Laboratory data

Pr3Co11B4 (P6/mmm) by measurement -> saturation moment per atom 0.656 μB
Y3Fe5O12 (extrapolated to 0 K, 0 K) by measurement -> saturation moment per atom 0.25 μB
Co (fcc, extrapolated from measurements above the hcp-fcc transformation) by measurement -> saturation moment per atom 1.751 μB
Ba3Ni2Fe24O41 (Z-type hexaferrite) by measurement -> saturation moment per atom 0.351 μB